Laboratory data

In the laboratory, Tl2Ge2S5 shows a band gap of 2.6 eV.

In the laboratory, MnO shows a band gap of 3.8 eV.

In the laboratory, NaF (Fm-3m, NaCl structure) shows a band gap of 11.6 eV.

According to lab measurements, ZnSnP2 has a band gap of 1.66 eV.

According to lab measurements, ZrO2 has a band gap of 5.5 eV.

According to lab measurements, InP (F-43m, zincblende, direct, n-type, zero-pressure value of fit to pressure data, photoluminescence, 20 K) has a band gap of 1.39 eV.

According to lab measurements, GaSb (300 K) has a band gap of 0.73 eV.

In the laboratory, Ga0.69In0.31As (Fe-doped, semi-insulating) shows a band gap of 1.0 eV.

In the laboratory, Pb0.9955Eu0.0045Se (film, liquid-helium temperature, from magneto-optical band parameters) shows a band gap of 0.19 eV.

In the laboratory, CdTe (direct) shows a band gap of 1.61 eV.

In the laboratory, GaAs (near 0 K, 0 K) shows a band gap of 1.52 eV.

According to lab measurements, Mg2Si (indirect) has a band gap of 0.6 eV.

According to lab measurements, SnTe (0 K) has a band gap of 0.3 eV.

In the laboratory, KCeSe4 shows a band gap of 1.59 eV.

In the laboratory, PbS (direct, 300 K) shows a band gap of 0.4 eV.

In the laboratory, Ba3SiSe5 (orthorhombic) shows a band gap of 2.58 eV.